Some typical values of the band gap are 4.0 eV for K3Ta3B2O12 and 0 eV for scandium diboride.